Measurements on InP (300 K) yield a spin-orbit splitting of the valence band of 0.11 eV.